compound & method & activation energy of diffusion [eV] \\
\hline
SiO2 (quartz, H-D exchange in OH-containing crystals, below 620 C, for H) & experiment & 0.82392 \\
Se (for Se, along c, 415 to 488 K) & experiment & 1.2 \\
In (for In, along c) & experiment & 0.815 \\
Ta (for Nb, 1194 to 2757 K) & experiment & 4.28 \\